Reported measurements

- SrBi2O4: density (measured) 7.4 g/cm³
- Pb(UO2)(TeO3)2 (moctezumite, calculated from X-ray cell): density (measured) 7.3 g/cm³
- Na2Ga2SnS6 (β, monoclinic): density (measured) 2.8 g/cm³
- YbB12 (Fm-3m, UB12 type): density (measured) 4.8 g/cm³
- SiC (ceramic, hot pressed, under 0.1% porosity, 298 K): density (measured) 3.1 g/cm³
- Pt (wrought metal): density (measured) 21 g/cm³
- CaCl2 (specific gravity 60/60 F, 289 K): density (measured) 2.2 g/cm³
- Se (hex): density (measured) 4.8 g/cm³